| compound | diffusion prefactor D0 [cm²/s], measured |
|---|---|
| CsCl (vacancies plus vacancy pairs, for Cl, 633 to 733 K) | 1.64 |
| Sb (rhombohedral, for Sb, along c) | 56 |
| Be (for Ag, in the basal plane, 923 to 1173 K) | 1.76 |
| Co (paramagnetic range, for Fe, 1393 to 1573 K) | 0.16 |
| ZrSiO4 (I41/amd, zircon, radiogenic 4He, various natural zircons, for He) | 0.46 |
| Hf (α, for C) | 74 |
| SiO2 (amorphous, molecular O2 diffusion, not network oxygen exchange, for O2) | 0.00027 |
| U (γ, for U) | 0.00112 |
| CaAl2Si2O8 (anorthite, 18O tracer, for O) | 1.4e-07 |
| Cr0.18Ti0.82 (polycrystal, for Cr, 1198 to 1453 K) | 0.09 |
| SiO2 (amorphous, film, AsH3 source, O2+N2, for As) | 98.2 |
| Ca0.67Na0.33Al1.67Si2.33O8 (plagioclase, in air, for Ba, along perpendicular to [010]) | 0.011 |